Europium(II) selenide (EuSe) is a semiconductor whose band gap is 1.8 eV. The band gap in CsCdYSe3 amounts to about 2.54 eV.